Reported measurements

Experiments find that Fe2O3 (powder, maghemite (gamma), maximum-probability field of distribution, A and B sites unresolved, Al-free sample, for Fe, 300 K) has a hyperfine field of 500 kOe. Experiment gives Fe3O4 (magnetite, low-temperature orthorhombic, B site Fe2+, for Fe, 77 K) a hyperfine field of 480 kOe.